{"formula": "GaAs ((100) face, sputtered and/or annealed clean surface, with Ir)", "source": "experimental", "Schottky barrier for electrons [eV]": 0.75}
{"formula": "GaAs (film, 1e+16 carriers per cm³, MOCVD-grown GaAs, metal deposited in UHV, with Bi)", "source": "experimental", "Schottky barrier for electrons [eV]": 0.88}
{"formula": "SiC (n-type, 6H and 15R polytypes, cleaved and etched surfaces, with Au)", "source": "experimental", "Schottky barrier for electrons [eV]": 1.45}
{"formula": "Si ((100) face, n-type, epitaxial NiSi2, with NiSi2)", "source": "experimental", "Schottky barrier for electrons [eV]": 0.48}
{"formula": "ZnO (conductive epoxy contact (Epo-Tek H20E) on microwire, effective zero-bias barrier, ideality factor 1.42, with Ag, 298 K)", "source": "experimental", "Schottky barrier for electrons [eV]": 0.72}
{"formula": "CdTe (low-resistivity n-type, with Au)", "source": "experimental", "Schottky barrier for electrons [eV]": 0.63}
{"formula": "SiO2 (amorphous, film, with Al)", "source": "experimental", "Schottky barrier for electrons [eV]": 3.3}
{"formula": "SiC (P63mc, 4H, n-type, unannealed contact, with Ti)", "source": "experimental", "Schottky barrier for electrons [eV]": 0.78}
{"formula": "GaAs (n-type, NH4OH:H2O2:H2O etched (residual oxide 8-10 A), as-deposited contact, with Ti)", "source": "experimental", "Schottky barrier for electrons [eV]": 0.72}
{"formula": "GaAs (as-deposited, with Au)", "source": "experimental", "Schottky barrier for electrons [eV]": 0.92}
{"formula": "SiC (4H, with Ni)", "source": "experimental", "Schottky barrier for electrons [eV]": 1.6}
{"formula": "TiO2 (approximate, with Au)", "source": "experimental", "Schottky barrier for electrons [eV]": 1.1}
{"formula": "GaAs (n-type, chemically etched, unannealed, in air, with Pd, 298 K)", "source": "experimental", "Schottky barrier for electrons [eV]": 1.05}
{"formula": "Si (n-type; average where reported values spread, with Ru, 300 K)", "source": "experimental", "Schottky barrier for electrons [eV]": 0.76}
{"formula": "SiC (P63mc, (0001) face, 6H, n-type, Si-face, as-deposited sputtered contact, with MoSi2)", "source": "experimental", "Schottky barrier for electrons [eV]": 1}
{"formula": "Si (n-type, with Zn, 300 K)", "source": "experimental", "Schottky barrier for electrons [eV]": 0.75}
{"formula": "ZnO (5e+16 carriers per cm³, n-type, O2/He plasma-treated, gas added after ignition, with Au)", "source": "experimental", "Schottky barrier for electrons [eV]": 0.6}
{"formula": "GaAs ((001) face, laterally homogeneous contact, image-force corrected, with Ni)", "source": "experimental", "Schottky barrier for electrons [eV]": 0.89}
{"formula": "Si ((100) face, n-type, with Pd2Si)", "source": "experimental", "Schottky barrier for electrons [eV]": 0.75}
{"formula": "Si (thick diode, with Ag)", "source": "experimental", "Schottky barrier for electrons [eV]": 0.79}
{"formula": "ZnSe (n-type; average where reported values spread, with Fe, 300 K)", "source": "experimental", "Schottky barrier for electrons [eV]": 1.11}
{"formula": "GaAs ((100) face, n-type, air-exposed surface, interfacial reaction likely, with Pt)", "source": "experimental", "Schottky barrier for electrons [eV]": 1}
{"formula": "Ag2S (film, oxide or sulphide film on metal contact, with Ag)", "source": "experimental", "Schottky barrier for electrons [eV]": 0.36}
{"formula": "Ge (n-type; average where reported values spread, with Ni, 300 K)", "source": "experimental", "Schottky barrier for electrons [eV]": 0.49}